The band gap of TlMo6S8 is 0 eV, as it is metallic.

It takes 1.8 eV to lift an electron across the band gap of Tl3VS4.

What is the band gap of Tl5Te3? It has none, as it is a metal.

Tl2SnSe3 is a semiconductor. Its band gap is approximately 1.3 eV.